Experimental results

In the laboratory, Fe (Im-3m, α, bcc, lattice self-diffusion, for Fe) shows an activation energy of diffusion of 2.95 eV. According to lab measurements, BaO (for Ba, 1223 to 1373 K) has an activation energy of diffusion of 2.81 eV.